Values from experiment

Measurements on MgAl2O4 (spinel, 300 K) yield an elastic constant C11 of 292 GPa.
Measurements on As (trigonal, 298 K) yield an elastic constant C11 of 130 GPa.
Measurements on La3Ga5SiO14 (P321, langasite) yield an elastic constant C11 of 189 GPa.
By experiment, one obtains for TiN (film, cubic, epitaxial (001) film on MgO) an elastic constant C11 of 625 GPa.